Experimental results

composition, source, bond length [Å]
"Te2Br0.75I0.25 (amorphous, first RDF peak, average over pairs)", experimental, 2.8